Laboratory data

TiO by measurement -> melting point 1737 °C
Na2S5 by measurement -> melting point 253 °C
Li (Im-3m, bcc) by measurement -> melting point 180.5 °C
Cu0.903Zn0.097 by measurement -> melting point 1050 °C
PbS (Fm-3m, NaCl type, congruent) by measurement -> melting point 1115 °C
Dy by measurement -> melting point 1390 °C
KY(WO4)2 by measurement -> melting point 1050 °C
LaRu2 by measurement -> melting point 1427 °C
CoCl2(H2O)6 (incongruent, to dihydrate) by measurement -> melting point 54.4 °C
SO3 (β, monoclinic) by measurement -> melting point 32.5 °C
OsF6 (bcc) by measurement -> melting point 33.2 °C
LaVO4 (P21/c, monazite) by measurement -> melting point 1810 °C
NaAlH4 by measurement -> melting point 178 °C
TiBe12 (incongruent, peritectic, ±60 °C) by measurement -> melting point 1550 °C
U0.8Pu0.2N (Fm-3m, rock salt, needs N2 overpressure to avoid dissociation) by measurement -> melting point 2797 °C
NbO2 (tetragonal) by measurement -> melting point 1902 °C